Values from experiment

composition, source, activation energy of diffusion [kJ/mol]
"GaAs (for Au, 860 to 1330 K)", measured, 106
"Ca (for C, 773 to 1073 K)", measured, 98
"Cu (Fm-3m, fcc, for Cu)", measured, 198
"Al2O3 (water diffusion, approximate value, for H2O)", measured, 220